Experimental results

SiO2 (amorphous, typical value for silica optical fibre) by measurement -> longitudinal speed of sound 6 km/s